Some typical values of the bandgap are 1.2 eV for CuTe₂Br and 1.65 eV for CuBaSiTe₃.